Experimental results

Task: give the experimental result for Gd2CuO4 (T', Cu sublattice ordering, approximate).
Answer: Néel temperature 285 K

Q: What Néel temperature has been measured for Gd0.6Y0.4 (P63/mmc, hcp, becomes ferromagnetic at lower temperature)?
A: 196 K.